Measurements on Al2Si2O5(OH)4 (Cc, dickite, mean over tetrahedral site Si1, for Si-O) yield a bond length of 1.612 Å.